The accepted value for the band gap of NH₄H₂PO₄ is approximately 6.8 eV. Zinc hydroxyfluoride (Zn(OH)F) has a 3.6 eV band gap.